Experimental results

compound	isomer shift (experimental) [mm/s]
FeSi2 (β, relative to alpha-Fe; Fe site with 0.40 mm/s splitting, for Fe)	0.14
Co0.993Au0.007 (relative to pure Au metal, for Au, 11 K)	5.5
KSnBr3(H2O) (relative to BaSnO3 source at room temperature, for Sn, 80 K)	3.96
Fe2.83O4 (against metallic Fe; Fe3+ A site, for Fe, 298 K)	0.23
Cu2Fe(CN)6 (relative to metallic iron, for Fe, 298 K)	-0.098
La2CuO4 (ceramic, orthorhombic, relative to Fe metal; dilute 57Fe probe on Cu site, for Fe, 298 K)	0.3
KFe(Fe(CN)6) (soluble Prussian blue, high-spin Fe3+ site, relative to Fe metal, for Fe, 1.6 K)	0.57
NpMo6Se8 (237Np, against NpAl2, for Np, 4.2 K)	28
NaFe9Mn3Si12O31(OH)13 (howieite, relative to Fe metal; site A, octahedral Fe2+, for Fe, 298 K)	1.18
Cs2TeBr6 (against 125I/Cu, for Te, 80 K)	1.8
LaRu2 (powder, relative to Ru metal, for Ru, 4.2 K)	0.035
CsSnBr3 (perovskite, relative to BaSnO3, 119Sn-enriched, for Sn, 348 K)	3.89
KNpO2CO3 (relative to NpO2, for Np)	-12
FeSO4(H2O)7 (melanterite, relative to metallic iron; mineral in coal, for Fe, 298 K)	1.27
Au (against Pt source, for Au, 4.2 K)	-1.2
AuCN (relative to 197Au in Pt source at 4.2 K, for Au, 4.2 K)	2.35
SnSO4 (relative to SnO2; center shift, for Sn, 77 K)	4
BaSnF4 (relative to CaSnO3 at RT, for Sn, 298 K)	3.29
Pt (dilute Au impurity in host (197Pt-doped), relative to Au metal, for Au, 4.2 K)	1.4
Ni (dilute Au impurity in host, extrapolated to zero Au content, relative to Au metal, for Au, 4.2 K)	5.4
RbSbCl6 (centre shift relative to SnO2 or CaSnO3 source, source and absorber both at 80 K, for Sb, 80 K)	-2.7
H6TeO6 (relative to I-125 in Cu source, for Te)	-1.15
Li3.59Ti2.83Fe0.13O7 (Pnma, ramsdellite, vs alpha-Fe; octahedral Fe(II), 65% subspectrum; electrochemically lithiated, for Fe)	0.99
Ba0.2La0.8CoO3 (relative to Fe metal; high-energy line, high-spin trivalent site, for Fe, 578 K)	0.39